composition	elastic constant C11 (lab-measured) [GPa]
Pb (298 K)	48.8
UO2 (298 K)	396
TlBr (298 K)	37.6
KF (cubic, 298 K)	65
V (300 K)	228.7
Ho (P63/mmc, hcp, 300 K)	77.2
KI (Fm-3m, NaCl type, adiabatic, 298 K)	27.71
Ag0.9683Sn0.0317 (298 K)	121
ZnSe (298 K)	85.9
LiCl (Fm-3m, B1, adiabatic, 298 K)	49.27
CsFe(SO4)2(H2O)12 (alum)	30.38
Ge (298 K)	128
Th (Fm-3m, fcc, 300 K)	75.3
CuZn (bcc, ordered)	129.1
Ag	123
Hg3Ga2Te6 (77 K)	45.5